{"formula": "GaP (from A face, for Au)", "source": "measured", "diffusion prefactor D0 [cm²/s]": 8}
{"formula": "Al (Fm-3m, fcc, for Al)", "source": "measured", "diffusion prefactor D0 [cm²/s]": 1.71}
{"formula": "Th (α, for N, 1173 to 1673 K)", "source": "measured", "diffusion prefactor D0 [cm²/s]": 0.0021}
{"formula": "Cu0.771Ni0.229 (for Cu, 1136 to 1385 K)", "source": "measured", "diffusion prefactor D0 [cm²/s]": 1.9}
{"formula": "Tl2Se (polycrystal, for Se, 423 to 573 K)", "source": "measured", "diffusion prefactor D0 [cm²/s]": 0.0022}
{"formula": "V (polycrystal, for Ti, 1373 to 1623 K)", "source": "measured", "diffusion prefactor D0 [cm²/s]": 0.1}
{"formula": "Ni (chemical diffusion, 0-4 at.% Mn, for Mn, 1373 to 1573 K)", "source": "measured", "diffusion prefactor D0 [cm²/s]": 7.5}
{"formula": "TmPO4 (I41/amd, zircon structure, 3He, synthetic, preferentially parallel to c, for He, along c)", "source": "measured", "diffusion prefactor D0 [cm²/s]": 8270}
{"formula": "Cr0.215Fe0.452Ni0.333 (polycrystal, for Fe, 1286 to 1536 K)", "source": "measured", "diffusion prefactor D0 [cm²/s]": 4.75}
{"formula": "Si (intrinsic diffusivity, for B)", "source": "measured", "diffusion prefactor D0 [cm²/s]": 0.76}
{"formula": "Fe0.507V0.493 (polycrystal, 47 wt% V, for V, 1503 to 1593 K)", "source": "measured", "diffusion prefactor D0 [cm²/s]": 45}
{"formula": "Ti0.976Fe0.024 (for Fe, 1273 to 1573 K)", "source": "measured", "diffusion prefactor D0 [cm²/s]": 0.15}
{"formula": "Mo (for Mo)", "source": "measured", "diffusion prefactor D0 [cm²/s]": 0.13}
{"formula": "Ge (for Sn)", "source": "measured", "diffusion prefactor D0 [cm²/s]": 70}
{"formula": "Ge (above 750 C, for Cu)", "source": "measured", "diffusion prefactor D0 [cm²/s]": 0.0002}
{"formula": "Fe2O3 (for Fe, 1223 to 1323 K)", "source": "measured", "diffusion prefactor D0 [cm²/s]": 1300000}
{"formula": "Si (for Er, 1373 to 1523 K)", "source": "measured", "diffusion prefactor D0 [cm²/s]": 0.002}
{"formula": "SiO2 (amorphous, film, B2O3 vapour source, Ar, surface concentration 1E18-8E18 cm-3, for B, 1323 to 1523 K)", "source": "measured", "diffusion prefactor D0 [cm²/s]": 0.0516}
{"formula": "U (polycrystal, γ, for Cu, 1059 to 1312 K)", "source": "measured", "diffusion prefactor D0 [cm²/s]": 0.00196}
{"formula": "Ti (Im-3m, β (bcc), high-temperature range of non-Arrhenius data, single-process fit, for Nb, 1673 to 1923 K)", "source": "measured", "diffusion prefactor D0 [cm²/s]": 0.78}
{"formula": "GaAs (intrinsic diffusivity, for S)", "source": "measured", "diffusion prefactor D0 [cm²/s]": 0.019}
{"formula": "Si (for Al)", "source": "measured", "diffusion prefactor D0 [cm²/s]": 1.38}
{"formula": "Au0.35Ni0.65 (polycrystal, for Ni)", "source": "measured", "diffusion prefactor D0 [cm²/s]": 0.005}
{"formula": "Pd (for H)", "source": "measured", "diffusion prefactor D0 [cm²/s]": 0.015}
{"formula": "Fe (Fm-3m, γ (austenite), carbon steel, 0.1-1.0 wt% C, for C, 1023 to 1523 K)", "source": "measured", "diffusion prefactor D0 [cm²/s]": 0.12}
{"formula": "KBr (powder, for Tl, 414 to 480 K)", "source": "measured", "diffusion prefactor D0 [cm²/s]": 0.23}
{"formula": "Nb (for C)", "source": "measured", "diffusion prefactor D0 [cm²/s]": 0.015}
{"formula": "Sb (rhombohedral, for Sb, along c)", "source": "measured", "diffusion prefactor D0 [cm²/s]": 56}
{"formula": "Si (intrinsic, for In)", "source": "measured", "diffusion prefactor D0 [cm²/s]": 16.5}
{"formula": "Au (Fm-3m, fcc, second term of two-exponential fit, for Au, 603 to 1333 K)", "source": "measured", "diffusion prefactor D0 [cm²/s]": 0.83}
{"formula": "Pd (infinite D dilution, for D, 273 to 373 K)", "source": "measured", "diffusion prefactor D0 [cm²/s]": 0.0027}
{"formula": "Pu (γ, for Pu, 492 to 593 K)", "source": "measured", "diffusion prefactor D0 [cm²/s]": 0.038}